Laboratory data

[measured] W (ideally pure element, intrinsic part, 80 K): resistivity = 0.6 μΩ cm
[measured] Pu (α, monoclinic, 298 K): resistivity = 150 μΩ cm
[measured] Nb0.4V0.6 (arc-melted, annealed, 300 K): resistivity = 35 μΩ cm
[measured] Pd (fcc, 273 K): resistivity = 9.77 μΩ cm
[measured] Au (80 K): resistivity = 0.481 μΩ cm
[measured] Pt0.848Ir0.152 (formula converted from nominal weight percent): resistivity = 28.5 μΩ cm
[measured] W (drawn, 293 K): resistivity = 5.8 μΩ cm
[measured] NbN0.75 (300 K): resistivity = 109 μΩ cm
[measured] Ga (ideal, residual resistivity subtracted, 295 K): resistivity = 14.85 μΩ cm
[measured] NiSi2 (Fm-3m, film, CaF2 type, epitaxial film on Si): resistivity = 35 μΩ cm
[measured] Tb (ideal, residual resistivity subtracted, 80 K): resistivity = 27 μΩ cm
[measured] Bi3Ru3O11 (300 K): resistivity = 2900 μΩ cm
[measured] Sb (293 K): resistivity = 43.47 μΩ cm
[measured] PtGe2: resistivity = 28.2 μΩ cm
[measured] Rh (273 K): resistivity = 4.58 μΩ cm
[measured] Al (Fm-3m, fcc, electrical conductivity, 293 K): resistivity = 2.65 μΩ cm
[measured] Na (residual resistivity subtracted, 80 K): resistivity = 0.805 μΩ cm
[measured] MgZn (polycrystal, electrical conductivity, deformed sample, 103 K): resistivity = 17.857 μΩ cm
[measured] TiN (film, lowest value over N/Ti ratio, film on Si): resistivity = 30 μΩ cm
[measured] Co (amorphous, film, thin amorphous film): resistivity = 50 μΩ cm
[measured] Ta (Im-3m, film, bcc, sputtered film, approximate): resistivity = 40 μΩ cm
[measured] LaSi2 (tetragonal): resistivity = 236 μΩ cm
[measured] Pu (C2/m, β, 420 K): resistivity = 108.5 μΩ cm
[measured] W (along [100], 90 K): resistivity = 0.892 μΩ cm
[measured] Cu0.656Zn0.344 (Fm-3m, α (fcc)): resistivity = 6.4 μΩ cm
[measured] Al (ideal, residual resistivity subtracted, 273 K): resistivity = 2.5 μΩ cm
[measured] Zn (residual resistivity subtracted, 295 K): resistivity = 5.9 μΩ cm
[measured] Al (conductivity, high purity, approximate, 300 K): resistivity = 2.65 μΩ cm
[measured] Tb (P63/mmc, hcp): resistivity = 120 μΩ cm
[measured] UN (Fm-3m, NaCl type, 2000 K): resistivity = 260 μΩ cm
[measured] Ti (P63/mmc, alpha, high purity, 298 K): resistivity = 42 μΩ cm
[measured] Nd (295 K): resistivity = 59.2 μΩ cm